Laboratory data

Experiments find that FeSi has a Debye temperature of 638 K.
Experiment gives KI (Fm-3m, NaCl structure, low-temperature limit, elastic, 0 K) a Debye temperature of 130.8 K.
Experiment gives TaC (computed per mole of metal atoms only, calorimetric) a Debye temperature of 489 K.
Experiments find that Ni (from integration over measured phonon spectrum) has a Debye temperature of 384 K.